Laboratory data

[experimental] MgSn(SO4)3 (rhombohedral): unit cell = a = 8.279 Å, c = 22.6 Å
[experimental] ZrO2 (monoclinic, 1229 K): unit cell = a = 5.188 Å, b = 5.214 Å, c = 5.384 Å
[experimental] MgRb2(PO3)4 (P21/a setting): unit cell = a = 12.258 Å, b = 12.831 Å, c = 7.789 Å
[experimental] Nd (Im-3m, bcc, high-temperature phase, above 863 C): unit cell = a = 4.13 Å
[experimental] LiHg (Pm-3m, CsCl type (B2), at 50.9 at.% Li): unit cell = a = 3.294 Å
[experimental] CdYTi2O6F (Fd-3m, pyrochlore): unit cell = a = 10.14 Å
[experimental] KIn5S8 (B2/m setting, unique axis c, gamma = 103.27 deg): unit cell = a = 19.05 Å, b = 9.21 Å, c = 3.85 Å
[experimental] Sr(Mg0.5W0.5)O3 (Fm-3m, (NH4)3FeF6 type): unit cell = a = 7.9 Å
[experimental] Fe2(CrO4)2Cr2O7(H2O)4 (α): unit cell = a = 5.44 Å, b = 10.684 Å, c = 13.482 Å
[experimental] HfI4 (triclinic, I-centred cell): unit cell = a = 8.337 Å, b = 8.337 Å, c = 23.157 Å
[experimental] Np (γ, cI2, above 577 °C): unit cell = a = 3.52 Å
[experimental] (Cs6I0.6Cl0.4)2Cs5(Ga15Ge9Se48): unit cell = a = 14.427 Å, c = 28.082 Å
[experimental] Sm0.5Ca0.5Mn0.8Co0.2O3 (powder, orthorhombic perovskite, 298 K): unit cell = a = 5.396 Å, b = 7.571 Å, c = 5.357 Å
[experimental] Nd2AlO3N (tetragonal): unit cell = a = 3.72 Å
[experimental] Li2FeSiO4 (P2_1/n): unit cell = a = 8.225 Å
[experimental] HgI2 (tetragonal): unit cell = a = 4.36 Å, c = 12.34 Å
[experimental] Ge4La3Ni4 (U3Ni4Si4 type): unit cell = a = 4.223 Å, b = 4.229 Å, c = 24.156 Å
[experimental] Ni5Si2 (Ni5Si2 type): unit cell = a = 6.67 Å
[experimental] Ni0.7Zn0.3Fe2O4 (Fd-3m, ceramic, spinel, spinel phase in composite sintered at 1200 C): unit cell = a = 8.379 Å
[experimental] Na2In2GeS6 (monoclinic): unit cell = b = 7.819 Å
[experimental] Fe (Im-3m, β (bcc, paramagnetic), 1173 K): unit cell = a = 2.895 Å
[experimental] Ag3Pb4As4Sb7Mn2S24 (oyonite): unit cell = a = 19.181 Å, b = 12.775 Å, c = 8.179 Å
[experimental] LaNi4.6Al0.4 (P6/mmm, CaCu5 type): unit cell = c = 4.017 Å
[experimental] Pd3P (Fe3C type, P-rich limit): unit cell = a = 5.98 Å, b = 7.44 Å, c = 5.164 Å
[experimental] Ca2Mn(PO4)2(H2O)2 (fairfieldite, triclinic cell): unit cell = a = 5.79 Å, b = 6.57 Å, c = 5.51 Å
[experimental] Mg3Sb2 (hexagonal): unit cell = a = 4.582 Å, c = 7.244 Å
[experimental] K4Ge2Se6 (triclinic): unit cell = a = 8.564 Å, b = 7.442 Å, c = 6.892 Å
[experimental] NiTh (oP16): unit cell = b = 4.31 Å, c = 5.73 Å
[experimental] Ca4Si6O15(OH)2(H2O)5 (anomalous 11 Å tobermorite, kenotobermorite-2M (MDO2), c-unique monoclinic cell, gamma 123.25 deg): unit cell = a = 6.735 Å, b = 7.385 Å, c = 22.487 Å
[experimental] CaTiO3 (Pm-3m, cubic perovskite, high-temperature phase, above 1634 K transition): unit cell = a = 3.897 Å
[experimental] RuPSe (arsenopyrite type, 298 K): unit cell = c = 5.98 Å
[experimental] Gd0.70B6 (Pm-3m, CaB6 type): unit cell = a = 4.111 Å